- P3N3Cl2Br4 (293 K): density (measured) 2.8 g/cm³
- CaSO4 (Cmcm, anhydrite, calculated from X-ray cell): density (measured) 3 g/cm³
- Cu (1273 K): density (measured) 8.4 g/cm³
- BaTiO3 (powder, annealed commercial powder): density (measured) 6 g/cm³
- Na2SO4(H2O)10 (mirabilite): density (measured) 1.5 g/cm³
- LiYF4 (tetragonal): density (measured) 4 g/cm³
- SrC2: density (measured) 3.2 g/cm³
- KMnY3F12 (tetragonal): density (measured) 5.1 g/cm³